Values from experiment

PrCl3(H2O) (298 K) | measured | formation enthalpy -331 kcal/mol